{"formula": "LiCoPO4 (Pnma, for Co)", "source": "lab-measured", "effective paramagnetic moment [μB]": 5.7}